Values from experiment

[measured] YI3 (298 K): formation enthalpy = -618.2 kJ/mol